Experimental results

formula, source, formation enthalpy [kcal/mol]
SrSO4, measured, -330.9
KHCO3 (298 K), measured, -229.3
K0.33Al2.33Si3.67O10(OH)2 (K-montmorillonite), measured, -1369.3
CdSe (298 K), measured, -34.6
Sb2Cd3 (298 K), measured, -4
Mn5N2 (298 K), measured, -48.8
RbBH4 (298 K), measured, -56.6
"PtS (PdO type, 298 K)", measured, -19.86
LiAlSi2O6 (α-spodumene), measured, -729.4
"XeF2 (solid, 298 K)", measured, -39.2
"Na3Sb (Na3Bi type, 298 K)", measured, -47.2
SeO2 (crystalline), measured, -53.9
CsHSe (298 K), measured, -36.7
TiOCl (298 K), measured, -184.2
TaC (298 K), measured, -34.3
SbCl3 (298 K), measured, -91.3
"ZrO2 (monoclinic, 298 K)", measured, -258.5
CdBr2(H2O)4 (298 K), measured, -356.32
"LiH (Fm-3m, NaCl type)", measured, -21.34
FeS (298 K), measured, -22.64
Mg3Al2Si3O12 (298 K), measured, -1484.9
CaHPO4 (298 K), measured, -435.2
ErCl3 (298 K), measured, -229.07
"SnTe (Fm-3m, NaCl type, 298 K)", measured, -14.5